Ti2O3 (rhombohedral, 298 K) was studied experimentally, and its formation enthalpy equals -1430 kJ/mol.
TaC0.982 (298 K) was studied experimentally, and its formation enthalpy equals -141 kJ/mol.
Se (amorphous, relative to trigonal Se) was studied experimentally, and its formation enthalpy equals 5 kJ/mol.
Na2B4O7(H2O)10 (298 K) was studied experimentally, and its formation enthalpy equals -6260 kJ/mol.
Cd3(SO4)3(H2O)8 (298 K) was studied experimentally, and its formation enthalpy equals -5180 kJ/mol.
Ba0.065Sr0.175Ca0.585K0.132Na0.383Al2.165Si6.835O18(H2O)6 (heulandite, 298 K) was studied experimentally, and its formation enthalpy equals -10600 kJ/mol.
As measured, CaF2 (298 K) is found to have a formation enthalpy of -1220 kJ/mol.
As measured, SnO is found to have a formation enthalpy of -287 kJ/mol.
Yb2(SO4)3 (298 K) was studied experimentally, and its formation enthalpy equals -3890 kJ/mol.
As measured, NiBr2 (298 K) is found to have a formation enthalpy of -216 kJ/mol.
ScN (Fm-3m, rock salt) was studied experimentally, and its formation enthalpy equals -338 kJ/mol.
MgCl2 was studied experimentally, and its formation enthalpy equals -645 kJ/mol.